Laboratory data

Researchers measured KF (Fm-3m, NaCl structure, adiabatic, 4.2 K) and found that its elastic constant C12 is 14 GPa.
Researchers measured MgO (cubic) and found that its elastic constant C12 is 96 GPa.